Laboratory data

Zn0.999981Mn0.000019 (polycrystal, 19 ppm Mn, further annealed 24 h at 400 C, for Mn) | measured | effective paramagnetic moment 5.32 μB
Gd3Al2 (for Gd, 275 to 385 K) | measured | effective paramagnetic moment 8.17 μB
HoH2 (apparent moment at ordinary temperatures, for Ho) | measured | effective paramagnetic moment 9.9 μB
DyRhIn5 (P4/mmm, HoCoGa5 type, Curie-Weiss fit above 150 K, 0.1 T, for Dy, along [110]) | measured | effective paramagnetic moment 10.44 μB
HoRu2Si2 (for Ho) | measured | effective paramagnetic moment 11.1 μB
CrMo2S4 (monoclinic, for Cr) | measured | effective paramagnetic moment 4.9 μB
KNiCo(CN)6 (from susceptibility at one temperature, for Ni, 293 K) | measured | effective paramagnetic moment 3.1 μB
PuRhGa5 (P4/mmm, CeCoIn5 type, approximate, Curie-Weiss normal state, for Pu) | measured | effective paramagnetic moment 0.75 μB
EuH2 (Curie-Weiss fit above 25 K, for Eu) | measured | effective paramagnetic moment 8.4 μB
Rb2TbO3 (for Tb) | measured | effective paramagnetic moment 7.9 μB
PrOs4Sb12 (Im-3, filled skutterudite, Curie-Weiss fit above 50 K, for Pr) | measured | effective paramagnetic moment 2.97 μB
Tb0.05Y0.95Ni2B2C (for Tb, along c) | measured | effective paramagnetic moment 10.2 μB
PdF2 (P42/mnm, rutile, for Pd, 298 K) | measured | effective paramagnetic moment 1.97 μB
CeB6 (for Ce) | measured | effective paramagnetic moment 2.5 μB
CeMgZn2 (Fm-3m, polycrystal, Heusler-type cubic, fit above 100 K, for Ce) | measured | effective paramagnetic moment 2.75 μB
CrBr3 (for Cr) | measured | effective paramagnetic moment 3.94 μB